Experimental results

K2Ag2Sn2S6 (orthorhombic) by measurement -> band gap 2.43 eV